Experimental results

Measurements on PbCrO4 (at 589 nm, monoclinic, middle principal value, 298 K) yield a refractive index of 2.37.
By experiment, one obtains for Cu2(OH)3Cl (at 589 nm, clinoatacamite, least principal value) a refractive index of 1.842.
By experiment, one obtains for Eu2O3 (film, at 700 nm, deposited at 350 C) a refractive index of 1.88.
By experiment, one obtains for (CdCl2)2(H2O)5 (at 589 nm, middle principal value) a refractive index of 1.6513.
By experiment, one obtains for Mg0.97Fe0.03SiO3 (at 589 nm, orthopyroxene (enstatite), middle principal value) a refractive index of 1.659.
Measurements on AlSb (zinc blende) yield a refractive index of 3.
Measurements on Cu(BO2)2 (at 589 nm) yield a refractive index of 1.75.
Measurements on KF(HF)2 (at 589 nm, greatest principal value) yield a refractive index of 1.315.
Measurements on ZnS (at 360 nm, α, in the basal plane, 298 K) yield a refractive index of 2.705.
Measurements on Mn3Al2Si3O12 (at 589 nm, spessartine, synthetic end member) yield a refractive index of 1.799.
By experiment, one obtains for Sr(PO3)2 (amorphous, at 546 nm) a refractive index of 1.5614.
Measurements on AlN (P63mc, film, at 620 nm, wurtzite, MBE film on Si(111), density 3.0 g/cm3, about 10% below bulk, 298 K) yield a refractive index of 2.05.
Measurements on Fe2O3 (at 671 nm, α, in the basal plane) yield a refractive index of 3.01.
By experiment, one obtains for GaAs (at 1250 nm, 298 K) a refractive index of 3.42.
Measurements on Al4C3 (at 589 nm, hexagonal, in the basal plane) yield a refractive index of 2.7.
By experiment, one obtains for BeAl2O4 (at 589 nm, chrysoberyl, yellow variety, least principal value) a refractive index of 1.745.
Measurements on Al2O3 (sapphire, birefringent) yield a refractive index of 1.76.
By experiment, one obtains for BaS (at 590 nm) a refractive index of 2.16.
Measurements on Ca(IO3)2(H2O)6 (at 1064 nm, middle principal value) yield a refractive index of 1.625.
Measurements on CaTiSiO5 (at 589 nm, titanite, mean of the principal indices) yield a refractive index of 1.96.
Measurements on CaMgSiO4 (at 589 nm, monticellite, single listed value) yield a refractive index of 1.65.
By experiment, one obtains for Ba(ClO3)2(H2O)1 (monoclinic) a refractive index of 1.577.
By experiment, one obtains for Mn3B4O9 (at 589 nm, greatest principal value, 298 K) a refractive index of 1.776.
Measurements on Ca5(PO4)3F (at 589 nm, apatite, in the basal plane) yield a refractive index of 1.637.